Measured properties

[experimental] Fe3C (powder, cementite, approximate, component in ball-milled iron powder, for Fe): hyperfine field = 208 kOe